Values from experiment

Ge (77 K) was studied experimentally, and its hole mobility equals 15000 cm²/(V s). As measured, AlSb (purest material, drift, 300 K) is found to have a hole mobility of 400 cm²/(V s).